Reported measurements

Experiment gives Co3As2 (298 K) a standard entropy of 160 J/(mol K).

Experiment gives Cu2O (298.15 K) a standard entropy of 93 J/(mol K).

Experiments find that UO2(OH)2 (β, 298.15 K) has a standard entropy of 138 J/(mol K).

Experiment gives As2O3 (claudetite, 298.15 K) a standard entropy of 117 J/(mol K).

Experiments find that NH4VO3 (298 K) has a standard entropy of 141 J/(mol K).

Experiment gives I2 (orthorhombic, 298 K) a standard entropy of 117 J/(mol K).

Experiments find that Na2SO4(H2O)10 (298 K) has a standard entropy of 593 J/(mol K).

Experiments find that Cr2(SO4)3 (298 K) has a standard entropy of 259 J/(mol K).

Experiment gives Al2SiO5 (sillimanite, 298.15 K) a standard entropy of 97 J/(mol K).

Experiments find that MnTiO3 (hexagonal, 298 K) has a standard entropy of 105 J/(mol K).

Experiments find that CrN (Fm-3m, 298 K) has a standard entropy of 37 J/(mol K).

Experiment gives UCd11 (298 K) a standard entropy of 584 J/(mol K).

Experiments find that Na3AlF6 (P21/c, cryolite, 298 K) has a standard entropy of 238 J/(mol K).

Experiments find that AlI3 (298 K) has a standard entropy of 196 J/(mol K).

Experiment gives BaUO4 (298.15 K) a standard entropy of 178 J/(mol K).

Experiments find that SrCO3 (298.15 K) has a standard entropy of 97 J/(mol K).

Experiments find that NaBr(H2O)2 (monoclinic, 298 K) has a standard entropy of 176 J/(mol K).

Experiments find that CoCr2O4 (spinel, 298 K) has a standard entropy of 127 J/(mol K).

Experiment gives Ca a standard entropy of 41 J/(mol K).

Experiments find that MnSe (cubic, 298 K) has a standard entropy of 91 J/(mol K).

Experiments find that Mg(OH)2 (brucite, 298 K) has a standard entropy of 64 J/(mol K).

Experiment gives Ca (sII, 298.15 K) a standard entropy of 42 J/(mol K).

Experiment gives Pr (hexagonal) a standard entropy of 74 J/(mol K).

Experiments find that KCaCl3 (orthorhombic, 298 K) has a standard entropy of 197 J/(mol K).

Experiments find that CsO2 (298 K) has a standard entropy of 142 J/(mol K).

Experiment gives Na (298 K) a standard entropy of 51 J/(mol K).

Experiment gives Cu (Fm-3m, fcc, annealed pure copper, 298.15 K) a standard entropy of 33 J/(mol K).

Experiment gives CeS (cubic, 298 K) a standard entropy of 78 J/(mol K).

Experiment gives MgV2O6 (298 K) a standard entropy of 161 J/(mol K).

Experiments find that Mg (298.15 K) has a standard entropy of 33 J/(mol K).

Experiment gives Yb (β, 298 K) a standard entropy of 60 J/(mol K).

Experiment gives CrCl2 (298 K) a standard entropy of 115 J/(mol K).